[lab-measured] CoAs3 (Im-3, skutterudite, shorter edge of As4 group, for As-As): bond length = 2.48 Å
[lab-measured] Ba1.14Mo8O16 (triclinic, Mo(1)-O(3), regular clusters, for Mo-O): bond length = 1.936 Å
[lab-measured] CaTiSiO5 (P21/c, titanite, P21/a, short Ti-O(1) bond, for Ti-O): bond length = 1.766 Å
[lab-measured] BaLaGa3O7 (P-421m, tetragonal, Ga-II to O-III site, for Ga-O): bond length = 1.833 Å